- ErFeO3 (Pnma, for Er): effective paramagnetic moment (experimental) 9.5 μB